{"formula": "CaGd2Mn2Ge3O12 (Ia-3d, garnet, approximate, ferrimagnetic ordering temperature)", "source": "measured", "Curie temperature [K]": 6}
{"formula": "ErRh4B4 (powder, reentrant superconductor)", "source": "measured", "Curie temperature [K]": 1}
{"formula": "EuTiO3 (film, ferromagnetic state under biaxial tensile strain)", "source": "measured", "Curie temperature [K]": 4.24}
{"formula": "URhAl", "source": "measured", "Curie temperature [K]": 27}
{"formula": "Eu8Ga16Ge30 (type-VIII clathrate)", "source": "measured", "Curie temperature [K]": 10.5}
{"formula": "CoMnO3", "source": "measured", "Curie temperature [K]": 391}
{"formula": "La(Fe0.88Si0.12)13H1.5", "source": "measured", "Curie temperature [K]": 323}
{"formula": "La0.65Eu0.05Sr0.3Mn0.95Cr0.05O3", "source": "measured", "Curie temperature [K]": 338}
{"formula": "Fe (bcc)", "source": "measured", "Curie temperature [K]": 1040}
{"formula": "FePd3 (ordered FePd3, fcc, ordered, 27 at.% Fe)", "source": "measured", "Curie temperature [K]": 500}
{"formula": "Mn2CoAl (F-43m, inverse Heusler)", "source": "measured", "Curie temperature [K]": 720}